Rh₄Sn₁₃Sr₃ is a metal ($E_g$ = 0 eV).

Hf₂Rh has no bandgap: it is a metal.

Mo0.8Rh0.2 is a metallic conductor, and has no bandgap.

LaRh₅ is a metal, with no bandgap.